Laboratory data

formula	bond length (measured) [Å]
CuInSe2 (I-42d, chalcopyrite, for In-Se)	2.586
La (P63/mmc, α, hcp, for La-La, 293 K)	3.74
Pu (δ', for Pu-Pu)	3.249
P (black phosphorus, out-of-plane bond within puckered layer, for P-P)	2.244
Er (P63/mmc, α, hcp (Mg type), mean over the 12 near neighbours, for Er-Er, 298 K)	3.51
SnO2 (for Sn-O)	2.054
Ce (Fm-3m, fcc, low-temperature fcc form, from atomic diameter, for Ce-Ce)	3.42
Cs2CrO4 (Pnma, for Cr-O)	1.657
In2O3 (R-3c, corundum, shorter of two distances in InO6 octahedron, for In-O)	2.07
Mg2SiO4 (α, for Si-O)	1.636
Mn(BH4)2 (P3112, rigid BH4 tetrahedra, not corrected for libration or electron-cloud shift, for B-H)	1.13
CaNiN (P42/mmc, for Ni-N)	1.79
MnF3 (C2/c, monoclinic, distorted VF3 type, longest of three distances in distorted octahedron, for Mn-F)	2.09
Ca4AlSi(SO4)F13(H2O)12 (Fd-3, chukhrovite, for S-O)	1.477
Er (to 6 neighbours in same close-packed layer, for Er-Er, 298 K)	3.559
CaPdF4 (I4/mcm, KBrF4 type, for Pd-F)	1.96
CaBe2Ge2 (P4/nmm, CaBe2Ge2 type, for Be-Ge)	2.28
Cs2Mo6S6 (P63/m, Tl2Mo6Se6 type, shortest of the cation-chalcogen distances, for Cs-S)	3.537
Eu (Im-3m, A2 (bcc), for Eu-Eu, 298 K)	3.9681
MnO (mean metal-anion distance, for Mn-O)	2.222
Ge0.05Si0.95 (film, alloy film on Si(001), for Ge-Si)	2.35
Pu (α, monoclinic, for Pu-Pu, 294 K)	2.57
CaMnSi2O6 (C2/c, johannsenite, mean of non-bridging bonds, for Si-O)	1.599
FeN (F-43m, sphalerite (B3), for Fe-N)	1.865